{"formula": "ZrV1.5Nb0.5 (δ, hexagonal, near-stoichiometric δ phase)", "source": "lab-measured", "superconducting temperature [K]": 4.3}
{"formula": "Bi2Sr2CaCu2O8 (Bi2212, slightly overdoped)", "source": "lab-measured", "superconducting temperature [K]": 85}
{"formula": "U0.85Mo0.15 (γ-U, bcc A2, splat-cooled, zero field)", "source": "lab-measured", "superconducting temperature [K]": 2.11}
{"formula": "La1.85Sr0.15CuO4 (approximate maximum Tc versus Sr content)", "source": "lab-measured", "superconducting temperature [K]": 38}
{"formula": "Rh5Ge3 (Pbam, orthorhombic)", "source": "lab-measured", "superconducting temperature [K]": 2.12}
{"formula": "ErMo6S8 (Chevrel phase)", "source": "lab-measured", "superconducting temperature [K]": 1.9}
{"formula": "YS (Fm-3m, NaCl type, 10% vacancies)", "source": "lab-measured", "superconducting temperature [K]": 1.9}
{"formula": "Pd2ZrAl (polycrystal, Heusler, magnetic onset at 2.5 mT)", "source": "lab-measured", "superconducting temperature [K]": 3.1}
{"formula": "Ta (film, highest value, enhanced by optimised thin-film deposition)", "source": "lab-measured", "superconducting temperature [K]": 4.8}
{"formula": "Be22Tc (cubic)", "source": "lab-measured", "superconducting temperature [K]": 5.25}
{"formula": "SN (polymeric (SN)x, approximate, ambient pressure)", "source": "lab-measured", "superconducting temperature [K]": 0.3}
{"formula": "CaC6", "source": "lab-measured", "superconducting temperature [K]": 11.3}
{"formula": "Ir1.33V2.67 (Pm-3n, A15)", "source": "lab-measured", "superconducting temperature [K]": 1.39}
{"formula": "Nb (crystalline element)", "source": "lab-measured", "superconducting temperature [K]": 9.25}
{"formula": "SnTa3 (Pm-3n, A15, highly ordered)", "source": "lab-measured", "superconducting temperature [K]": 8.35}
{"formula": "GdBa2Cu3O7", "source": "lab-measured", "superconducting temperature [K]": 91}